In the laboratory, ThSiO4 (P21/c, at 589 nm, huttonite, greatest principal value) shows a refractive index of 1.9. In the laboratory, Na2Ca8Al6O18 (at 589 nm, greatest principal value) shows a refractive index of 1.7. According to lab measurements, Na3VO4(H2O)10 (at 671 nm, in the basal plane) has a refractive index of 1.5. In the laboratory, Na2H2P2O7(H2O)6 (at 589 nm, monoclinic) shows a refractive index of 1.5. In the laboratory, Mg0.4Fe1.6SiO4 (Pnma, at 589 nm, olivine, natural mineral, minor Mn and Ca, middle principal value) shows a refractive index of 1.8. According to lab measurements, Na3AlF6 (film, at 193 nm, cryolite) has a refractive index of 1.4. In the laboratory, MgO (at 632 nm) shows a refractive index of 1.7. According to lab measurements, C (graphite, along c) has a refractive index of 1.5.